compound & method & Debye temperature [K] \\
\hline
Tl (Debye fit to heat capacity where Cv is about half the Dulong-Petit value, calorimetric) & experiment & 96 \\
Re (for T near half the Debye temperature, calorimetric) & experiment & 300 \\
B (calorimetric) & experiment & 1315 \\
Rh (from heat capacity at T near half the Debye temperature, calorimetric) & experiment & 350 \\
Fe (from heat capacity near T = half theta, calorimetric) & experiment & 460 \\
KCl & experiment & 235 \\
Ag (low-temperature limit, data above 1 K, calorimetric) & experiment & 229 \\
Pt0.68Fe0.32 (calorimetric) & experiment & 243 \\
W (polycrystal, calculated from measured polycrystalline elastic constants, elastic) & experiment & 372 \\
V3Si (Pm-3n, A15, from elastic constants, low temperature, elastic) & experiment & 300 \\
Co (α) & experiment & 445 \\
Ag (from heat capacity at T near half the Debye temperature, calorimetric) & experiment & 220 \\
ZrNi2Ga (Fm-3m, Heusler, calorimetric) & experiment & 300 \\
Tb (approximate value) & experiment & 170 \\
Bi2Te3 (calorimetric) & experiment & 145 \\
Pb (low-temperature value, T < theta/100, calorimetric) & experiment & 107 \\
Al (from elastic data via Debye continuum formula, elastic) & experiment & 402 \\
Sn (white tin) & experiment & 196 \\
Tl2Ba2CaCu2O8 (polycrystal, Tl-2212, low-temperature limit, calorimetric) & experiment & 254 \\
Ca (from specific heat between half and 1.5 times theta, calorimetric) & experiment & 220 \\
LaPt4Ge12 & experiment & 209 \\
Au (polycrystal, calculated from measured polycrystalline elastic constants, elastic) & experiment & 161 \\
B (measured at about half the Debye temperature) & experiment & 1250 \\
TaS2 (powder, 1T, from T^3 term, counting one atom per formula unit, calorimetric) & experiment & 172 \\